{"formula": "Fe (approximate, above about 350 K, low dislocation density, for H)", "source": "experimental", "activation energy of diffusion [kJ/mol]": 7.6}